composition	Vickers hardness (lab-measured) [kgf/mm²]
CuFe2S3 (cubanite, natural mineral, mean of reported values)	218